FeSbS (P21/c, arsenopyrite type, for Sb-S) by measurement -> bond length 2.613 Å
CuP2 (mP12, CuP2 type, shortest P-P distance, for P-P) by measurement -> bond length 2.19 Å
NpCo2 (for Np-Np) by measurement -> bond length 3.05 Å
(NH4)3ZrF7 (Fm-3m, F(1) site, disordered ZrF7 ion, for Zr-F) by measurement -> bond length 2 Å
Li0.11MgZn1.89 (P63/mmc, 14-layer Laves phase, average, for Zn-Zn) by measurement -> bond length 2.61 Å
PbO (P4/nmm, red, tetragonal, for Pb-O) by measurement -> bond length 2.33 Å
Cs2Re3Br11 (longer of two metal-metal distances in Re3 cluster, for Re-Re) by measurement -> bond length 2.49 Å
LiAg3O2 (Ibam, for Ag-O) by measurement -> bond length 2.16 Å
In6S7 (In6S7 type, average, six-coordinate In, for In-S) by measurement -> bond length 2.89 Å
CrCl2 (distorted rutile, four shorter bonds of 4+2 coordination, for Cr-Cl) by measurement -> bond length 2.39 Å
Li3N (P63/mmc, β, Li(1) site, three-coordinate, for Li-N) by measurement -> bond length 2.05 Å
(Cr(NH3)4(OH))2Cl4(H2O)4 (mean metal-ammonia distance, for Cr-N) by measurement -> bond length 2.08 Å